{"formula": "CsTiOAsO4", "source": "measured", "unit cell": "b = 6.862 Å"}
{"formula": "SmK(PO3)4 (type III)", "source": "measured", "unit cell": "a = 7.97 Å, c = 7.27 Å"}
{"formula": "Mg (P63/mmc, polycrystal, hcp, minor phase in as-cast Mg-Ni-Cu(-Y) alloy)", "source": "measured", "unit cell": "a = 3.212 Å"}
{"formula": "CsAlSiO4 (powder, ABW type, Pc21n setting)", "source": "measured", "unit cell": "a = 9.44 Å, b = 5.437 Å, c = 8.896 Å"}
{"formula": "Rb2PbCl6 (Fm-3m, K2PtCl6 type (J1_1))", "source": "measured", "unit cell": "a = 10.22 Å"}
{"formula": "Pb2Rh (I4/mcm, C16 type)", "source": "measured", "unit cell": "a = 6.664 Å, c = 5.865 Å"}
{"formula": "InNi (Pm-3m, CsCl type)", "source": "measured", "unit cell": "a = 3.093 Å"}
{"formula": "(NH4)6P6O18(NH4NO3)(H2O)", "source": "measured", "unit cell": "a = 10.09 Å, b = 10.146 Å, c = 6.71 Å"}
{"formula": "Ni0.728Fe0.3Si1.951 (ξ)", "source": "measured", "unit cell": "a = 5.392 Å"}
{"formula": "Rb0.82Mn(Fe(CN)6)0.94(H2O)1 (powder, low-temperature phase, orthorhombic)", "source": "measured", "unit cell": "a = 10.18 Å, b = 10.04 Å, c = 10.53 Å"}
{"formula": "RuSb2 (loellingite, 298 K)", "source": "measured", "unit cell": "a = 5.93 Å"}
{"formula": "CaVF5 (CaCrF5 type)", "source": "measured", "unit cell": "a = 8.99 Å, b = 6.47 Å, c = 7.67 Å"}
{"formula": "Li3PaF8 (tetragonal)", "source": "measured", "unit cell": "a = 10.386 Å, c = 10.89 Å"}
{"formula": "Ag0.5Rh0.5 (Fm-3m, film, fcc, metastable, ion-beam mixed multilayers)", "source": "measured", "unit cell": "a = 3.926 Å"}
{"formula": "Tl2Ba2Ca2Cu3O10 (Tl-2223)", "source": "measured", "unit cell": "a = 3.855 Å"}
{"formula": "Al3(PO4)2(OH)2F(H2O)5 (fluorwavellite, orthorhombic)", "source": "measured", "unit cell": "a = 9.631 Å, b = 17.373 Å, c = 6.995 Å"}
{"formula": "ScPdAl2 (Fm-3m, MnCu2Al type)", "source": "measured", "unit cell": "a = 6.188 Å"}
{"formula": "CaB3O4(OH)3(H2O) (colemanite)", "source": "measured", "unit cell": "a = 8.726 Å, b = 11.253 Å, c = 6.098 Å"}
{"formula": "Pb0.752Bi0.248 (P63/mmc, epsilon, hcp (A3))", "source": "measured", "unit cell": "a = 3.48 Å, c = 5.78 Å"}
{"formula": "Cu2HgSnS4 (I-42m, stannite, 300 K)", "source": "measured", "unit cell": "a = 5.576 Å, c = 10.871 Å"}
{"formula": "U20Si16C3 (hP39)", "source": "measured", "unit cell": "a = 10.385 Å, c = 8.013 Å"}
{"formula": "Bi2O3 (α)", "source": "measured", "unit cell": "a = 5.85 Å, b = 8.165 Å, c = 7.51 Å"}
{"formula": "NdBaSrCu3O6.9 (tetragonal, oxygen content approximate)", "source": "measured", "unit cell": "c = 11.64 Å"}
{"formula": "Ce (Im-3m, δ (bcc), 1003 to 1068 K)", "source": "measured", "unit cell": "a = 4.12 Å"}
{"formula": "RhThAl (P-62m, Fe2P type)", "source": "measured", "unit cell": "a = 7.183 Å, c = 4.12 Å"}
{"formula": "Na12Mn7(SO4)13(H2O)15 (R-3, loeweite type, trigonal)", "source": "measured", "unit cell": "a = 19.109 Å, c = 13.524 Å"}
{"formula": "BaTiSi3O9 (P-6c2, benitoite)", "source": "measured", "unit cell": "a = 6.61 Å, c = 9.72 Å"}
{"formula": "Al4(OH)8Si4O10(H2O)4 (halloysite (endellite))", "source": "measured", "unit cell": "a = 5.15 Å, b = 8.9 Å"}
{"formula": "Ga2PbGeS6 (orthorhombic)", "source": "measured", "unit cell": "b = 7.282 Å"}
{"formula": "AmVO4 (I41/amd, ZrSiO4 type)", "source": "measured", "unit cell": "a = 7.31 Å, c = 6.42 Å"}
{"formula": "B13As2 (R-3m, B4C type, rhombohedral, hexagonal axes)", "source": "measured", "unit cell": "a = 6.142 Å, c = 11.892 Å"}
{"formula": "Ba3(FeF6)2 (tetragonal)", "source": "measured", "unit cell": "a = 14.58 Å, c = 7.68 Å"}